{"formula": "InAs (at 227.9 nm)", "source": "measured", "extinction coefficient": 2.407}
{"formula": "In0.44Sn0.03O0.53 (amorphous, film, at 1120 nm, 200 nm film, UV-assisted PLD)", "source": "measured", "extinction coefficient": 0.016}
{"formula": "Ag (at 1000 nm)", "source": "measured", "extinction coefficient": 7.1}
{"formula": "Ir (at 1240 nm)", "source": "measured", "extinction coefficient": 7.31}
{"formula": "InAs (at 206.6 nm)", "source": "measured", "extinction coefficient": 2.112}
{"formula": "GaP (at 193 nm, 298 K)", "source": "measured", "extinction coefficient": 1.9}
{"formula": "Al (at 632.8 nm)", "source": "measured", "extinction coefficient": 7.54}
{"formula": "C (amorphous, at 532 nm, amorphous carbon)", "source": "measured", "extinction coefficient": 0.85359}